- NaK2AlAs2 (orthorhombic): unit cell (experimental) a = 14.87 Å, b = 6.74 Å, c = 6.5 Å